Measured properties

| compound | density [g/cm³], measured |
|---|---|
| Y3Al5O12 (garnet, coloured synthetic gem, specific gravity) | 4.55 |